Laboratory data

composition, source, heat of fusion [kJ/mol]
GdCl3, measured, 40.58
Co, measured, 15.31
KHF2 (cubic), measured, 6.62
Ba, measured, 7.65
CO (solid I), measured, 0.837
Pb0.37Tl0.63 (γ), measured, 5.65
MgBr2, measured, 35
Pb, measured, 4.79
Eu (cubic), measured, 9.21
Ni, measured, 17.49
PbO (yellow), measured, 29.3
HgCl2 (orthorhombic), measured, 19.4
Cu, measured, 13.06
CaMgSi2O6, measured, 128.45
UO2, measured, 76.15
MgSO4, measured, 14.9
Al, measured, 11.3
CdSO4, measured, 20.084
GeO2 (crystal I), measured, 17.2
Li3AlF6, measured, 86.19
Am, measured, 14.4
"Li (Im-3m, bcc)", measured, 3.01
CsCl (β), measured, 21
Pb, measured, 4.7
"U (γ, bcc)", measured, 9.142
Mg2Pb, measured, 38.91
Ni (fcc), measured, 17.47
Na2SO4, measured, 23.53
TeO2, measured, 29.5
Mg2Pb, measured, 40.2
HBr (solid), measured, 2.405
Tl2S, measured, 12.55